- Fe0.51Ni0.49 (50% Ni by weight): resistivity (experimental) 45 μΩ cm
- Co (α, 273 K): resistivity (experimental) 6.37 μΩ cm
- Zr (293 K): resistivity (experimental) 42.12 μΩ cm
- Pr (polycrystal, 1123 K): resistivity (experimental) 134 μΩ cm
- VN (Fm-3m, rock salt): resistivity (experimental) 86 μΩ cm
- Ta2Ge (298 K): resistivity (experimental) 330 μΩ cm
- As (residual resistivity subtracted, 273.15 K): resistivity (experimental) 26 μΩ cm
- NiAs (niccolite, natural mineral sample): resistivity (experimental) 200 μΩ cm
- Pt (face-centered cubic): resistivity (experimental) 10.6 μΩ cm
- Al68Cu17Ru15 (icosahedral quasicrystal, electrical conductivity, 300 K): resistivity (experimental) 2800 μΩ cm
- TiN (face-centred cubic): resistivity (experimental) 21.7 μΩ cm
- Ag (approximate, 273 K): resistivity (experimental) 1.52 μΩ cm
- Au (293 K): resistivity (experimental) 2.3256 μΩ cm
- Sb (at standard temperature, along a): resistivity (experimental) 42.6 μΩ cm
- Ni70Fe27B3 (Fm-3m, film, fcc, electroless fine-grained film): resistivity (experimental) 40 μΩ cm
- CrB (CrB type): resistivity (experimental) 64 μΩ cm
- Tl (electrical conductivity, 298 K): resistivity (experimental) 18.2 μΩ cm
- CrTa3S6 (layered crystal, 298 K): resistivity (experimental) 590 μΩ cm
- Au (600 K): resistivity (experimental) 4.875 μΩ cm
- Ti (hexagonal, along c, 298 K): resistivity (experimental) 48 μΩ cm
- Al (pure, annealed, 293 K): resistivity (experimental) 2.69 μΩ cm
- ZrBe13 (ceramic, 298 K): resistivity (experimental) 16.1 μΩ cm
- Cd (residual resistivity subtracted, 295 K): resistivity (experimental) 7.27 μΩ cm
- Cu (polycrystal, wrought, oxygen-free, 99.99+% purity): resistivity (experimental) 1.741 μΩ cm